Measured properties

- CaMgSi2O6 (diopside, average over polyhedron, for Ca-O): bond length (measured) 2.5 Å
- Cu3.66Mo6S8 (R-3, rhombohedral, shortest distance from M atom in site 1, for Cu-S): bond length (measured) 2.39 Å
- SnMo6Se8 (shorter intracluster distance, for Mo-Mo): bond length (measured) 2.68 Å
- GeSb2Te4 (amorphous, for Ge-Te): bond length (measured) 2.64 Å